[lab-measured] Mn0.91Co1.09Ge (P63/mmc, polycrystal, hexagonal Ni2In type): Curie temperature = 255 K
[lab-measured] Fe0.70Ti0.30 (approximate): Curie temperature = 380 K
[lab-measured] Sc75.7In24.3: Curie temperature = 6 K
[lab-measured] UAl7Fe5 (I4/mmm, powder, ThMn12 type, magnetic ordering temperature): Curie temperature = 268 K